BaCuSi4O10 (P4/ncc, effenbergerite, X-ray density) was studied experimentally, and its density equals 3.52 g/cm³.
Ni (specific gravity of solid metal) was studied experimentally, and its density equals 8.9 g/cm³.
As measured, MnBO2(OH) (sussexite) is found to have a density of 3.3 g/cm³.
As measured, Ag2O (298 K) is found to have a density of 7.14 g/cm³.
As measured, Se (trigonal, 293 K) is found to have a density of 4.808 g/cm³.
As measured, Ba4Ge3Se9Br2 (hexagonal, calculated from X-ray cell) is found to have a density of 4.785 g/cm³.
As measured, (NH4)8Ce(SO4)6(H2O)5 (298 K) is found to have a density of 1.985 g/cm³.
LiNO3 (hexagonal) was studied experimentally, and its density equals 2.38 g/cm³.
As measured, Mg (polycrystal, extruded, melt deposited, >99.9% purity, 0.05% porosity) is found to have a density of 1.7395 g/cm³.
Mn9Si2 (Immm, μ) was studied experimentally, and its density equals 6.795 g/cm³.
As measured, Mg (cph) is found to have a density of 1.7 g/cm³.
As measured, Na4BeAlSi4O12Cl (I-4, tugtupite, calculated from lattice constants) is found to have a density of 2.36 g/cm³.
(K0.9Na0.06Rb0.05)2(Al1.3Li1.7)2(Al0.64Si3.4)2O20((OH)0.25F0.75)4 (C2/m, lepidolite 1M, from X-ray cell) was studied experimentally, and its density equals 2.825 g/cm³.
CsHg(SCN)3 (monoclinic, calculated from X-ray cell) was studied experimentally, and its density equals 3.42 g/cm³.
As measured, La0.95Sr0.05FeO3 (powder, X-ray cell density) is found to have a density of 6.5896 g/cm³.
As measured, TiOCl2 (cubic) is found to have a density of 2.44 g/cm³.